Reported measurements

CsF (Fm-3m, NaCl structure, from room-temperature elastic constants, elastic, 298 K) by measurement -> Debye temperature 158 K
CoO (Fm-3m, NaCl type, elastic) by measurement -> Debye temperature 514 K
Sn (polycrystal) by measurement -> Debye temperature 150 K
Dy (fit at T near theta/2, calorimetric) by measurement -> Debye temperature 155 K
Rh0.95Ru0.05 (from 1.4 to 4.2 K data, calorimetric) by measurement -> Debye temperature 457 K
TlV6S8 (approximate, narrow fit range above Tc, calorimetric) by measurement -> Debye temperature 90 K
Ti0.27V0.73 (Im-3m, β (bcc), from VRH-averaged elastic constants, elastic) by measurement -> Debye temperature 369 K
NaCl (cubic) by measurement -> Debye temperature 321 K
KCl (Fm-3m, sylvine, Debye-function fit to heat capacity data, calorimetric) by measurement -> Debye temperature 230 K
In (low-temperature limit, calorimetric) by measurement -> Debye temperature 112 K
Rh by measurement -> Debye temperature 360 K
Cd (low temperature limit) by measurement -> Debye temperature 209 K
Fe (calorimetric) by measurement -> Debye temperature 417 K
Bi (measured at about half the Debye temperature) by measurement -> Debye temperature 119 K
Er (elastic, 0 K) by measurement -> Debye temperature 188 K
Cu (average over temperature range, calorimetric) by measurement -> Debye temperature 315 K
Ba (approximate value) by measurement -> Debye temperature 110 K
GaP (300 K) by measurement -> Debye temperature 446 K
Au (from measured elastic constants extrapolated from 4.2 K to 0 K, elastic, 0 K) by measurement -> Debye temperature 162 K
Pb (Fm-3m, fcc, from specific heat between θ/2 and θ, calorimetric) by measurement -> Debye temperature 88 K
CaO by measurement -> Debye temperature 543 K
Pd (fcc, elastic, 0 K) by measurement -> Debye temperature 275 K
Be (298 K) by measurement -> Debye temperature 1030 K
V (bcc, 298 K) by measurement -> Debye temperature 390 K